[experimental] GaSb (typical value, depends on purity, 298 K): electron mobility = 4000 cm²/(V s)
[experimental] Ga0.47In0.53As (film, high-purity n-type, 6 um epitaxial layer on InP, 300 K): electron mobility = 12000 cm²/(V s)
[experimental] Si (7e+14 carriers per cm³, p-type substrate, minority electrons): electron mobility = 1300 cm²/(V s)
[experimental] Ga0.47In0.53As (film, 2e+15 carriers per cm³, n-type, LPE layer, 77 K): electron mobility = 70000 cm²/(V s)
[experimental] Ge (purest material, drift, 300 K): electron mobility = 3900 cm²/(V s)
[experimental] In2O3 (film, 4.9e+20 carriers per cm³, Sn-doped, spray pyrolysis): electron mobility = 51 cm²/(V s)
[experimental] BaTiO3 (cubic perovskite, approximate, above the Curie point): electron mobility = 0.5 cm²/(V s)
[experimental] InN (film, 2e+18 carriers per cm³, undoped, n-type, includes surface and interface electrons, Hall, 298 K): electron mobility = 1100 cm²/(V s)
[experimental] Cd2SnO4 (film, 5.6e+20 carriers per cm³, spinel, pulsed laser deposited, crystalline, Hall, 298 K): electron mobility = 35 cm²/(V s)
[experimental] BaO (298 K): electron mobility = 5 cm²/(V s)
[experimental] Ge (Fd-3m, diamond, high-purity, 300 K): electron mobility = 3900 cm²/(V s)
[experimental] AgFeSe2 (298 K): electron mobility = 300 cm²/(V s)
[experimental] SiC (6H, 300 K): electron mobility = 500 cm²/(V s)
[experimental] GaN (P63mc, 1e+16 carriers per cm³, wurtzite, n-type, unintentionally doped, good-quality sample, 298 K): electron mobility = 900 cm²/(V s)
[experimental] Bi2Te3 (film, n-type, (00l) oriented, magnetron co-sputtered, approximate, in the basal plane): electron mobility = 52 cm²/(V s)
[experimental] GaAs (highest-quality undoped, 300 K): electron mobility = 8500 cm²/(V s)
[experimental] Hg0.6Cd0.4Te (298 K): electron mobility = 2740 cm²/(V s)
[experimental] In0.53Ga0.47As (298 K): electron mobility = 14000 cm²/(V s)
[experimental] SiC (6H, n-type, donor density 1e16 cm-3, along c): electron mobility = 60 cm²/(V s)
[experimental] ScN (film, 5.1e+20 carriers per cm³, n-type, polycrystalline layer, Hall): electron mobility = 38 cm²/(V s)
[experimental] Ge (Fd-3m, diamond, near-intrinsic, drift, 300 K): electron mobility = 3800 cm²/(V s)
[experimental] ZnO (film, 3.4e+17 carriers per cm³, n-type, annealed at 800 C in oxygen, in the basal plane, Hall, 300 K): electron mobility = 23.2 cm²/(V s)
[experimental] HgSe (F-43m, zinc-blende, n-type, undoped, along [110], Hall, 300 K): electron mobility = 17900 cm²/(V s)
[experimental] LaB6 (ceramic, hot-pressed, zero porosity, single-band model, Hall, 298 K): electron mobility = 33.1 cm²/(V s)